NiSb2 (marcasite, 298 K) by measurement -> unit cell a = 5.182 Å
NaGaMn(SO4)3 (R-3, Fe2(SO4)3 type, rhombohedral) by measurement -> unit cell a = 8.195 Å, c = 22.882 Å
KFeF4 (phase II, Amma setting, 415 K) by measurement -> unit cell a = 7.68 Å, b = 3.92 Å, c = 12.39 Å
OsSbS (arsenopyrite type, 298 K) by measurement -> unit cell b = 6.15 Å
NbBr5 (orthorhombic) by measurement -> unit cell a = 6.125 Å
La (hexagonal) by measurement -> unit cell a = 3.77 Å, c = 12.159 Å
Mn50Ni41Sn9 (powder, 7M martensite superstructure, post-annealed, 298 K) by measurement -> unit cell a = 4.304 Å, b = 5.984 Å, c = 42.223 Å
Sr0.4Pb0.6RuO3 (orthorhombic perovskite, quenched from high pressure) by measurement -> unit cell a = 5.549 Å, b = 5.596 Å, c = 7.864 Å
CdMn2O4 (tetragonally distorted spinel) by measurement -> unit cell a = 8.22 Å, c = 9.87 Å
AlN (P63mc, film, wurtzite, c-plane epitaxial film on sapphire, slight compressive strain) by measurement -> unit cell c = 4.982 Å
VN by measurement -> unit cell a = 4.13 Å
Lu3S4 (orthorhombic, vacancy-ordered NaCl type) by measurement -> unit cell a = 10.747 Å, b = 22.813 Å, c = 7.602 Å